Reported measurements

## Ni68Si15B17 (amorphous)
Experimental results
resistivity: 152 μΩ cm

## Fe0.667Co0.333 (303 K)
Experimental results
resistivity: 10 μΩ cm

## Ni (99.95% Ni + Co, 293 K)
Experimental results
resistivity: 6.8 μΩ cm

## Ag0.965Mg0.035 (0.82 wt% Mg, 298 K)
Experimental results
resistivity: 3.4 μΩ cm